Reported measurements

composition, source, unit cell
La0.55Li0.35TiO3 (orthorhombic perovskite), lab-measured, "a = 5.435 Å, b = 7.694 Å, c = 5.437 Å"
"Cr (film, 30 nm film on glass)", lab-measured, a = 2.878 Å